CdAu (bcc) | lab-measured | melting point 900 K
MgI2 | lab-measured | melting point 923 K
H2 (solid, at triple point, 54 torr) | lab-measured | melting point 13.92 K
CdBr2 (hexagonal) | lab-measured | melting point 838 K
Mn5Si3 | lab-measured | melting point 1573 K
NaOH | lab-measured | melting point 595 K
CdS (P63mc, wurtzite, under pressure above 3.85 bar) | lab-measured | melting point 1750 K
Na2SO4(H2O)10 (mirabilite, incongruent) | lab-measured | melting point 305.53 K
H2O (ice, given as freezing point of water) | lab-measured | melting point 273.15 K
NH4NO3 (solid) | lab-measured | melting point 443 K
Au (commercially pure) | lab-measured | melting point 1340 K
Pb (Fm-3m, fcc) | lab-measured | melting point 600.4 K
Y | lab-measured | melting point 1796 K
RhSb3 | lab-measured | melting point 1170 K
Ni (commercially pure nickel 200) | lab-measured | melting point 1726 K
COCl2 (II) | lab-measured | melting point 142.09 K
LiB3O5 | lab-measured | melting point 1107 K
Hg (α, rhombohedral) | lab-measured | melting point 234.3 K
Al(BH4)3 | lab-measured | melting point 209.15 K
P4S3 | lab-measured | melting point 445.15 K
Co (I) | lab-measured | melting point 1765 K
Si2H6 | lab-measured | melting point 140.8 K
Mg2SiO4 (forsterite) | lab-measured | melting point 2172 K
F2 (solid, triple point) | lab-measured | melting point 53.54 K
FeBr2 | lab-measured | melting point 946 K
In | lab-measured | melting point 429.6 K
Ti (β (bcc)) | lab-measured | melting point 1934 K
Cs2SO4 | lab-measured | melting point 1286 K
NiSb2 (incongruent, peritectic decomposition) | lab-measured | melting point 894 K
In (fct) | lab-measured | melting point 429.5 K
Cu (freezing point, relative to Au point at 1337.58 K) | lab-measured | melting point 1358 K
KAlSi3O8 (sanidine) | lab-measured | melting point 1473 K